C (graphite, pyrolytic graphite, perpendicular to layers, along c, 600 K) by measurement -> thermal conductivity 2.7 W/(m K)
Mo (973 K) by measurement -> thermal conductivity 113 W/(m K)